| formula | density [g/cm³], experimental |
|---|---|
| Co (specific gravity of solid metal) | 8.9 |
| BaTiSi3O9 (P-6c2, benitoite, natural gem, given as specific gravity) | 3.67 |
| Y2(SO4)3(H2O)8 (monoclinic) | 2.558 |
| Cr (commercial metal, 95% Cr) | 7.19 |
| LaN (cubic) | 6.9 |
| K2Mg5Fe3Al(SO4)12(H2O)18 (Fd-3c, magnesiovoltaite, natural, minor Mn, Zn and Na) | 2.51 |
| WSe2 (hexagonal) | 9 |
| Al2(SO4)(OH)4(H2O)5 (meta-aluminite, calculated from X-ray cell) | 2.17 |
| KI (cubic, 298 K) | 3.12 |
| ZnI2 (287.2 K) | 4.666 |
| U2N3 (β, hexagonal, theoretical density) | 12.24 |
| Fe2TiO4 (Fd-3m, spinel) | 4.775 |
| Bi5Te3 (tetradymite group, rhombohedral, synthetic) | 8.43 |
| NaNO2 (Imm2, β, 298 K) | 2.168 |
| Al2SiO5 (Pnnm, andalusite, specific gravity of mineral) | 3.2 |
| Al (rolled) | 2.66 |